Laboratory data

composition & method & thermal conductivity [W/(cm K)] \\
\hline
BaF2 (Fm-3m, fluorite, 223 K) & experiment & 0.21 \\
SiO2 (amorphous, fused quartz) & experiment & 0.017 \\
Te (rhombohedral, along c, 300 K) & experiment & 0.0338 \\
Zr (commercial purity, 298 K) & experiment & 0.2 \\
ZrO2 (ceramic, 573 K) & experiment & 0.0205 \\
Ni (fcc, 273 to 373 K) & experiment & 0.88 \\
Y2O3 (Ia-3, doped with about 1 at.% Nd) & experiment & 0.13 \\
LaB6 (ceramic, lattice part, electronic part subtracted by Wiedemann-Franz law, hot-pressed, 92.2% dense, 1300 K) & experiment & 0.146 \\
CrSi (polycrystal, 1273 K) & experiment & 0.184 \\
CaCO3 (R-3c, calcite, in the basal plane, 195.2 K) & experiment & 0.0576 \\
C (Fd-3m, diamond, natural type IIA, from measured diffusivity, 298 K) & experiment & 21.9 \\
YAlO3 (orthorhombic, Nd-doped, 2e20 cm-3) & experiment & 0.11 \\
Cu (highly purified specimen, 100 K) & experiment & 4.82 \\
NH4H2PO4 (tetragonal, along c, 315.2 K) & experiment & 0.00711 \\
Y2O3 (doped with 1.05 wt% Nd2O3, 78 K) & experiment & 0.568 \\
Ti (purity at least 99.9%, 1000 K) & experiment & 0.207 \\
LiH (Fm-3m, rocksalt, 298 K) & experiment & 0.15 \\
Y2O3 (ceramic, corrected to zero porosity, 699.8 K) & experiment & 0.0561 \\
Si (n-type, doping 1e17 cm-3) & experiment & 1.3 \\
Al2O3 (specimen density and purity not shown, 873.2 K) & experiment & 0.0669 \\
Al2O3 (R-3c, ceramic, α, 99.9% pure, grain size 15-45 um, 293 K) & experiment & 0.39 \\
Cu (194 K) & experiment & 4.3 \\
Pt0.8481Ir0.1519 (polycrystal, annealed) & experiment & 0.23 \\
AlN (P63mc, wurtzite) & experiment & 2.9 \\
Ti (700 K) & experiment & 0.194 \\
TiO2 (P42/mnm, rutile, along c, 288 K) & experiment & 0.12 \\
Dy (polycrystal, provisional value, 298.2 K) & experiment & 0.107 \\
Fe (973 K) & experiment & 0.34 \\
UN (ceramic, 95 to 98% dense, hot pressed, 1333.2 K) & experiment & 0.214 \\
C (Fd-3m, diamond, 473 K) & experiment & 11 \\
C (graphite, pyrolytic graphite, along c, 1200 K) & experiment & 0.0134 \\
Cd (P63/mmc, hcp, in the basal plane) & experiment & 1.04 \\